By experiment, one obtains for Pt0.826Rh0.174 (annealed, 298 K) a Vickers hardness of 90 kgf/mm².

By experiment, one obtains for TiN (film, HV0.1, plasma-diffused graded TiN/Ti layer on carbon steel, 1020 °C, Ar:N2 100:9) a Vickers hardness of 2200 kgf/mm².

By experiment, one obtains for Pd0.8916Ir0.1084 a Vickers hardness of 125 kgf/mm².

Measurements on Cr (high purity, annealed) yield a Vickers hardness of 200 kgf/mm².

Measurements on Ta (polycrystal, arc-melted, as cast, 1073 K) yield a Vickers hardness of 37 kgf/mm².

By experiment, one obtains for Al2O3 (ceramic, 99.5% pure, typical value, density 3.87 g/cm3) a Vickers hardness of 1800 kgf/mm².

By experiment, one obtains for Mo0.9636Os0.0364 (186 K) a Vickers hardness of 346 kgf/mm².

Measurements on ZrN (Fm-3m, cubic B1) yield a Vickers hardness of 1450 kgf/mm².

Measurements on SiO2 (amorphous, 0.1 kg load) yield a Vickers hardness of 650 kgf/mm².

Measurements on Mg (polycrystal, microhardness, microwave sintered, extruded 12:1 at 350 C) yield a Vickers hardness of 33 kgf/mm².

By experiment, one obtains for CrP a Vickers hardness of 632 kgf/mm².

By experiment, one obtains for Ir0.25Pt0.75 (annealed) a Vickers hardness of 240 kgf/mm².

By experiment, one obtains for CrN (film, HV0.05, 1.3-1.8 um PVD coating on cemented carbide) a Vickers hardness of 1680 kgf/mm².

Measurements on Al2O3 (ceramic, HV0.1, medical grade, grain size 1.8 um) yield a Vickers hardness of 2000 kgf/mm².

By experiment, one obtains for Rh0.461Ni0.539 (HV 5, 300 K) a Vickers hardness of 220 kgf/mm².

Measurements on Mo0.9739Os0.0261 (411 K) yield a Vickers hardness of 218 kgf/mm².

Measurements on Au (Fm-3m, fcc, annealed, 298 K) yield a Vickers hardness of 26 kgf/mm².

By experiment, one obtains for Th (fcc) a Vickers hardness of 35 kgf/mm².

By experiment, one obtains for Co2B (I4/mcm, CuAl2 type) a Vickers hardness of 1150 kgf/mm².

Measurements on FeCoNiCrCu (polycrystal, vacuum arc-melted) yield a Vickers hardness of 133 kgf/mm².

Measurements on Sb (natural mineral, 100 g load) yield a Vickers hardness of 89 kgf/mm².

By experiment, one obtains for Al0.3CoCrFeNiMn0.3 (polycrystal, induction-melted) a Vickers hardness of 156 kgf/mm².

By experiment, one obtains for CaF2 (Fm-3m, fluorite) a Vickers hardness of 140 kgf/mm².

By experiment, one obtains for Si3N4 (ceramic, hot-pressed, 1 kg load) a Vickers hardness of 1650 kgf/mm².